Experimental results

As measured, Mg (chemical diffusion, solid solution range, for Ce, 773 to 871 K) is found to have a diffusion prefactor D0 of 450 cm²/s.
Fe (Im-3m, α, for Ni, 1083 to 1173 K) was studied experimentally, and its diffusion prefactor D0 equals 1.3 cm²/s.
As measured, Al (Fm-3m, fcc, 0.50 at% Si, for Si, 738 to 873 K) is found to have a diffusion prefactor D0 of 0.9 cm²/s.
As measured, Cd (hcp, self-diffusion, for Cd, in the basal plane) is found to have a diffusion prefactor D0 of 0.1 cm²/s.